Researchers measured Ba0.85Ir4As12 (Im-3, filled skutterudite) and found that its unit cell is a = 8.56 Å.